According to lab measurements, NaI (Fm-3m, rock salt) has a formation enthalpy of -69 kcal/mol.